CaMgSi2O6 (at 589 nm, diopside) by measurement -> birefringence 0.029
CdSiP2 (I-42d, chalcopyrite, approximate) by measurement -> birefringence 0.05
LiNbO3 (negative, visible and near infrared) by measurement -> birefringence 0.08
Ca2Mg5Si8O22(OH)2 (at 589 nm, tremolite) by measurement -> birefringence 0.02
CaAl2Si4O12(H2O)2 (at 589 nm, wairakite, biaxial, gamma minus alpha) by measurement -> birefringence 0.004
KCa4Si8O20F(H2O)8 (at 589 nm, apophyllite) by measurement -> birefringence 0.002
SiC (at 589 nm, moissanite, hexagonal) by measurement -> birefringence 0.043
KAlSi3O8 (C2/m, orthoclase, natural gem) by measurement -> birefringence 0.005
PbCO3 (cerussite, natural gem mineral) by measurement -> birefringence 0.274
Al2SiO4F2 (at 589 nm, topaz) by measurement -> birefringence 0.01
BaTiSi3O9 (at 589 nm, benitoite) by measurement -> birefringence 0.04
KClO3 (at 589 nm) by measurement -> birefringence 0.115